composition	refractive index (experimental)
TiO2 (at 589 nm, brookite, least principal value)	2.6
Ba (at 633 nm)	1.1
Mn4(AsO4)(OH)6 (at 589 nm, jarosewichite, greatest principal value)	1.8
MgAl2O4 (Fd-3m, spinel, visible light)	1.7